Values from experiment

XeF2 (solid, 39.58 keV 129Xe resonance, for Xe, 4.2 K) was studied experimentally, and its quadrupole splitting equals 39 mm/s.